{"formula": "GaAs (lattice-limited, impurity-free crystal, 300 K)", "source": "experimental", "electron mobility [m²/(V s)]": 0.9}
{"formula": "Si (Fd-3m, diamond, intrinsic, drift, 300 K)", "source": "experimental", "electron mobility [m²/(V s)]": 0.135}
{"formula": "Bi (single-ellipsoid tensor component, tilt ignored, from galvanomagnetic data, along c, 300 K)", "source": "experimental", "electron mobility [m²/(V s)]": 1.9}
{"formula": "Si (Fd-3m, diamond, lattice mobility, 298 K)", "source": "experimental", "electron mobility [m²/(V s)]": 0.15}
{"formula": "Ge (intrinsic, 77 K)", "source": "experimental", "electron mobility [m²/(V s)]": 3.6}
{"formula": "HgTe (F-43m, polycrystal, 5.9e+17 carriers per cm³, zincblende, Hall, 293 K)", "source": "experimental", "electron mobility [m²/(V s)]": 1.37}
{"formula": "CdS (highest observed, 300 K)", "source": "experimental", "electron mobility [m²/(V s)]": 0.035}
{"formula": "InAs0.38Sb0.62 (polycrystal, n-type, 473 K)", "source": "experimental", "electron mobility [m²/(V s)]": 1.7}
{"formula": "Hg0.73Cd0.27Te (film, 1.6e+15 carriers per cm³, n-type, Bi-doped, 500 C preanneal and 200 C Hg-saturated anneal, Hall, 77 K)", "source": "experimental", "electron mobility [m²/(V s)]": 7.8}
{"formula": "PbTe (300 K)", "source": "experimental", "electron mobility [m²/(V s)]": 0.17}
{"formula": "InAs (5e+16 carriers per cm³, n-type, 300 K)", "source": "experimental", "electron mobility [m²/(V s)]": 2.2}
{"formula": "Ge (Fd-3m, diamond, pure, 77 K)", "source": "experimental", "electron mobility [m²/(V s)]": 3.6}